| Crystal | E_g (eV) |
|---|---|
| RhSi₃Th | 0 |
| TiO₂ (rutile) | 3.0 |